Laboratory data

compound, source, density [g/cm³]
"NbSi2 (P6222, C40)", measured, 5.7